Values from experiment

compound, source, melting point [°C]
HfO2 (rounded to nearest 100 °C), lab-measured, 2800